Values from experiment

composition & method & Schottky barrier for electrons [eV] \\
\hline
SiC (P63mc, (000-1) face, 4H, n-type, C face, with Ti, 300 K) & experiment & 1.16 \\
SiC (4H, ideality factor 2.72, with Ni2Si) & experiment & 1.358 \\
Ga2O3 ((-201) face, β, approximate, polar interface, with PdCoO2) & experiment & 1.8 \\
GaAs (n-type, metal electrochemically deposited, approximate value, with Au) & experiment & 1.2 \\
GaAs ((100) face, n-type, clean surface, with Ni) & experiment & 0.91 \\
GaAs ((100) face, sputtered and/or annealed clean surface, with Re) & experiment & 0.7 \\
Ge (n-type, direct contact without interlayer, with Pt) & experiment & 0.57 \\
Si (n-type, (111) and (100) faces, with Ag) & experiment & 0.67 \\
ZnO (n-type, clean surface, with Pd) & experiment & 0.83 \\
GaAs ((001) face, contact annealed at 325 C, onset of interfacial reaction, with Co) & experiment & 0.74 \\
Si (n-type, approximate typical value, with Mo) & experiment & 0.58 \\
GaAs ((100) face, 5e+16 carriers per cm³, n-type, from interface band bending, with W) & experiment & 0.9 \\
Si (n-type, with Al) & experiment & 0.75 \\
Si ((111) face, n-type Si, polycrystalline metal, with Pt) & experiment & 0.84 \\
Si (n-type, ~0.5 ohm cm, with Au) & experiment & 0.82 \\
AlAs ((100) face, MBE (3x2) surface, with Al) & experiment & 0.83 \\
Si (n-type Si, with Cu3Si) & experiment & 0.55 \\
GaN (n-type, NH4OH-treated surface, ideality factor near 1, with Au) & experiment & 1.03 \\
GaP ((-1-1-1) face, n-type, chemically etched surface, with Au, 300 K) & experiment & 1.17 \\
Si ((100) face, n-type, epitaxial (100), 7-fold {111}A interface, with NiSi2) & experiment & 0.65 \\
Si ((111) face, n-type Si, type A epitaxial silicide, with NiSi2) & experiment & 0.65 \\
SiO2 (amorphous, film, relative to Al barrier taken as 3.2 eV, with Ni) & experiment & 3.6 \\
GaAs ((110) face, n-type, laterally homogeneous, image-force lowering not corrected, with Au) & experiment & 0.98 \\
GaAs (n-type, NH4OH:H2O2:H2O etched (residual oxide 8-10 A), contact annealed at 350 C, with Au) & experiment & 0.76 \\